composition	unit cell (experimental)
CuCr2Se3Cl (Fd-3m, spinel)	a = 10.38 Å
CsPbI3 (orthorhombic)	a = 10.43 Å, b = 4.79 Å, c = 17.76 Å